Measured properties

| formula | refractive index, experimental |
|---|---|
| Si2N2O (at 589 nm, sinoite, middle principal value) | 1.855 |
| AlN (at 225 nm, along c, 300 K) | 2.708 |
| KH2PO4 (at 577 nm, tetragonal, along c, 373 K) | 1.4671 |
| Al2O3 (R-3c, at 589 nm, corundum, mean of principal indices) | 1.765 |
| PbSO4 (at 589 nm, anglesite, greatest principal value, 293 K) | 1.8937 |
| Ge (optical frequencies) | 4 |
| CuInSe2 (film, at 2480 nm, polycrystalline film, 300 K) | 2.79 |
| AlAsO4 (at 589 nm, along c) | 1.608 |